| Compound | Gap (eV) |
|---|---|
| CePtSi | 0 |
| U₃Si₂ | 0 |